Values from experiment

compound	refractive index (measured)
KTa0.65Nb0.35O3 (cubic (m3m))	2.29